formula & method & Young's modulus [GPa] \\
\hline
Mo (filament) & experiment & 358.5 \\
TiB2 (ceramic, commercial pressure-assisted densified) & experiment & 555 \\